{"formula": "Al2O3 (99.9% pure)", "source": "lab-measured", "Young's modulus [GPa]": 390}
{"formula": "Al2O3 (ceramic, alumina, 298 K)", "source": "lab-measured", "Young's modulus [GPa]": 340}
{"formula": "Ti (from single-crystal compliance constants, along c)", "source": "lab-measured", "Young's modulus [GPa]": 145}
{"formula": "Mo (298 K)", "source": "lab-measured", "Young's modulus [GPa]": 317}
{"formula": "Cu (293 K)", "source": "lab-measured", "Young's modulus [GPa]": 119}
{"formula": "Ta", "source": "lab-measured", "Young's modulus [GPa]": 186}
{"formula": "Mn0.801Ni0.199 (polycrystal, composition converted from 79Mn-21Ni wt%)", "source": "lab-measured", "Young's modulus [GPa]": 98}
{"formula": "Ni (approximate)", "source": "lab-measured", "Young's modulus [GPa]": 210}
{"formula": "Pt0.552Rh0.448 (30 wt% Rh, 1073 K)", "source": "lab-measured", "Young's modulus [GPa]": 222}
{"formula": "TiN (film, cubic, indentation modulus, 3.1 um PACVD coating on WC-Co)", "source": "lab-measured", "Young's modulus [GPa]": 336}
{"formula": "Si3N4 (ceramic)", "source": "lab-measured", "Young's modulus [GPa]": 314}
{"formula": "Pt (static (isothermal), 288 K)", "source": "lab-measured", "Young's modulus [GPa]": 167}
{"formula": "Si (polycrystal, 300 K)", "source": "lab-measured", "Young's modulus [GPa]": 162}
{"formula": "Al2O3 (R-3c, ceramic, corundum, 0% porosity, 298 K)", "source": "lab-measured", "Young's modulus [GPa]": 403}
{"formula": "Si3N4 (amorphous, film, PECVD, sensor passivation layer)", "source": "lab-measured", "Young's modulus [GPa]": 97}
{"formula": "InSb (I, along [111], 100 K)", "source": "lab-measured", "Young's modulus [GPa]": 76}